- SiC (P63mc, 4H): electron mobility (experimental) 850 cm²/(V s)
- PbSe (approximate, 298 K): electron mobility (experimental) 900 cm²/(V s)
- Si (Fd-3m, diamond, intrinsic, 298 K): electron mobility (experimental) 1500 cm²/(V s)
- GaS (Hall): electron mobility (experimental) 12 cm²/(V s)
- Ga2O3 (C2/m, film, β, Sn-doped polycrystalline thin film, Hall): electron mobility (experimental) 0.44 cm²/(V s)
- CdGa2Se4 (I-4, n-type, rough guide value, 298 K): electron mobility (experimental) 33 cm²/(V s)
- C (lightly doped, 300 K): electron mobility (experimental) 1800 cm²/(V s)
- GaAs (F-43m, film, 1.3e+13 carriers per cm³, zincblende, high-purity epitaxial layer, Hall, 300 K): electron mobility (experimental) 9200 cm²/(V s)
- AgBr (Hall, 298 K): electron mobility (experimental) 66 cm²/(V s)
- ZnO (film, 2.9e+20 carriers per cm³, Al-doped, 30 wt.% dopant in source pellet, deposited at 250 C, Hall): electron mobility (experimental) 50.3 cm²/(V s)
- SnO2 (film, 4.8e+19 carriers per cm³, sputtered in 3% O2/Ar, Hall): electron mobility (experimental) 10.5 cm²/(V s)
- GaAs (4.9e+17 carriers per cm³, n-type, neutron transmutation doped, compensated, annealed 830 C, Hall, 298 K): electron mobility (experimental) 3110 cm²/(V s)
- GaAs (lightly doped, 300 K): electron mobility (experimental) 8500 cm²/(V s)
- Pb0.80Sn0.20Se (Fm-3m, 4.8e+19 carriers per cm³, rock-salt, n-type, Sb-doped, Hall, 298 K): electron mobility (experimental) 261 cm²/(V s)
- Bi2S3 (n-type): electron mobility (experimental) 49 cm²/(V s)
- ZnO (film, 1.4e+20 carriers per cm³, F-doped, 1.0 at.% F, ALD film on glass, Hall, 298 K): electron mobility (experimental) 24.2 cm²/(V s)